When RuSi is measured, the melting point is 1730 °C. Researchers measured Al(NO3)3(H2O)9 (P21/c) and found that its melting point is 73 °C. Researchers measured Li2TiO3 and found that its melting point is 1533 °C. When Al23O27N5 (Fd-3m, ceramic, γ-AlON, spinel) is measured, the melting point is 2165 °C. When Cs2SO4 is measured, the melting point is 1015 °C. When ZnAl2O4 (spinel) is measured, the melting point is 1950 °C. Researchers measured SnS0.5Se0.5 (minimum of solid solution melting curve) and found that its melting point is 853 °C. Researchers measured Mo4O11 (incongruent (peritectic)) and found that its melting point is 818 °C. Researchers measured Ni (ccp) and found that its melting point is 1452 °C. Researchers measured MnP and found that its melting point is 1150 °C. Researchers measured H3PO2 (purified by fractional crystallisation, dried over P2O5) and found that its melting point is 26.5 °C. When P2O3Cl4 is measured, the melting point is -16.5 °C. Researchers measured MgCl2 and found that its melting point is 709 °C. When BN (hexagonal or cubic) is measured, the melting point is 2967 °C. When S3Cl2 is measured, the melting point is -46 °C. When LiClO4(H2O)3 is measured, the melting point is 95.1 °C.